- TiOCl2 (powder, cubic): density (measured) 2.45 g/cm³
- Fe0.213Co0.146Ni0.638Mn0.003: density (measured) 8.63 g/cm³
- KAlSi3O8 (sanidine, 293 K): density (measured) 2.57 g/cm³
- CsNO3 (288 to 298 K): density (measured) 3.68 g/cm³
- Ni (Fm-3m, fcc, 298 K): density (measured) 8.9 g/cm³
- CdTb2S4 (I-43d, Th3P4 type): density (measured) 5.89 g/cm³
- Pu (I4/mmm, delta prime, body-centered tetragonal, high-temperature phase, not at room temperature): density (measured) 16 g/cm³
- AgI (298 K): density (measured) 5.68 g/cm³
- Al(PO3)3 (monoclinic): density (measured) 2.9 g/cm³
- NaIO4(H2O)3 (trigonal, 291 K): density (measured) 3.219 g/cm³
- Mg2SiO4 (Fd-3m, spinel): density (measured) 3.58 g/cm³
- Fe3Al2(SiO4)3 (almandine, listed as specific gravity): density (measured) 4.3 g/cm³
- Ce2O3 (293 K): density (measured) 6.86 g/cm³
- Ca6Al2(SO4)3(OH)12(H2O)26 (ettringite, calculated from measured cell): density (measured) 1.76 g/cm³
- (NH4)2MoO2S2 (C2/c, monoclinic): density (measured) 2.16 g/cm³
- Li2Al2Si2O8: density (measured) 2.36 g/cm³